- Tl2O: formation enthalpy (measured) -180.8 kJ/mol
- Mg3Al(CO3)0.5(OH)8(H2O)2.5 (hydrotalcite, 298 K): formation enthalpy (measured) -4875.9 kJ/mol